Measured properties

By experiment, one obtains for B2S3 (298 K) a formation enthalpy of -252 kJ/mol.
Measurements on LiI (cubic, 298 K) yield a formation enthalpy of -271 kJ/mol.
Measurements on V2O5 (298 K) yield a formation enthalpy of -1600 kJ/mol.
Measurements on Co(NO3)2(H2O)6 (298.15 K) yield a formation enthalpy of -2210 kJ/mol.
By experiment, one obtains for BaH2 (298 K) a formation enthalpy of -179 kJ/mol.
Measurements on KBH4 yield a formation enthalpy of -220 kJ/mol.
By experiment, one obtains for AgBi3S5 (298 K) a formation enthalpy of -323 kJ/mol.
Measurements on Zn2SiO4 (R-3, willemite, 298 K) yield a formation enthalpy of -1580 kJ/mol.
By experiment, one obtains for ZrO(NO3)2(H2O)2 (298 K) a formation enthalpy of -1910 kJ/mol.
By experiment, one obtains for Cu2O (298 K) a formation enthalpy of -173 kJ/mol.
Measurements on MnF2 (298 K) yield a formation enthalpy of -796 kJ/mol.
By experiment, one obtains for CdSeO3 (298.15 K) a formation enthalpy of -576 kJ/mol.
By experiment, one obtains for GeP (298.15 K) a formation enthalpy of -21 kJ/mol.
By experiment, one obtains for VO2 (α, 298 K) a formation enthalpy of -714 kJ/mol.
Measurements on AgSCN yield a formation enthalpy of 88 kJ/mol.
By experiment, one obtains for BeAl6O10 (298 K) a formation enthalpy of -5620 kJ/mol.